Reported measurements

composition	thermal conductivity (measured) [W/(m K)]
Pb0.98In0.02Te (film, lattice part, n-type polycrystalline film on polyimide, 300 K)	1.4
C (Fd-3m, diamond, type IIb, 300 K)	1300
LiSrAlF6 (Cr3+-doped laser crystal)	3.3
ThN (high-density zone-melted, interpolated between measurements, 200 K)	54.3